Measured properties

| compound | quadrupole splitting [mm/s], experimental |
|---|---|
| NiFeAlO4 (Fd-3m, spinel, for Fe, 631 K) | 0.5 |
| Fe3B7O13Br (powder, boracite, site C, for Fe, 4.2 K) | 3.1 |
| PrSn3 (Pm-3m, AuCu3 type, for Sn, 1.5 to 298 K) | 1.1 |
| Na5Fe(CN)5SO3(H2O)9 (for Fe, 298 K) | 0.8 |
| SnO (amorphous, film, as-deposited, film also contains SnO2 and Sn, for Sn, 295 K) | 1.8 |
| Ca0.5La0.5FeO2.701 (powder, perovskite, octahedral Fe3+, S=5/2, 51.99 T component, negative sign, for Fe) | 0.041 |
| K3Fe(CN)6 (for Fe, 77 K) | 0.47 |
| YCo4B (6i site, 0.5 wt% 57Fe probe, for Fe, 293 K) | 1.1 |
| YCo12B6 (18h site, doped with 0.5 wt% 57Fe, for Fe, 298 K) | 0.58 |
| FeGe2 (I4/mcm, C16 (CuAl2 type), e2qQ/2, printed negative, for Fe, 77 K) | 0.1 |
| K3Na(FeO4)2 (for Fe, 298 K) | 0.21 |
| Fe1.05Te (Fe1/2 site, magnetically ordered state, from sextet fit, for Fe, 4.2 K) | 0.12 |
| K2FeF5 (powder, for Fe, 298 K) | 0.7 |
| CaLaBa(Cu0.99Fe0.01)3O7 (P4/mmm, polycrystal, tetragonal, species B, Cu(2) quasi-octahedral plane site, aged 12 years, for Fe, 298 K) | 0.45 |
| Fe1.75Cr1.25O4 (Fd-3m, spinel, tetrahedral Fe2+, for Fe, 298 K) | 0.35 |
| YBa2(Cu0.99Fe0.01)3O7 (orthorhombic, doublet C, site not assigned; same for Fe fraction x = 0.001 to 0.01, for Fe, 293 K) | 0.3 |
| Fe2O3 (powder, hematite, minor phase in Ni-Cu-Zn ferrite sample, for Fe, 298 K) | 0.23 |
| RbFeBr3 (for Fe, 296 K) | 1.3 |
| FeS2 (powder, pyrite, in flotation concentrate, for Fe, 300 K) | 0.53 |
| SrFe3Cr9O19 (4f1 site, paramagnetic, for Fe, 467 K) | 0.36 |
| BiFeO3 (polycrystal, perovskite, paramagnetic, above Neel temperature, for Fe, 677 K) | 0.54 |
| KFe3(SO4)2(OH)6 (jarosite, for Fe, 298 K) | 1.2 |
| KFeF3 (for Fe, 4.2 K) | 2 |
| Cr1.9Fe0.1O3 (R-3c, corundum, paramagnetic state, above Néel temperature, for Fe, 295 K) | 0.27 |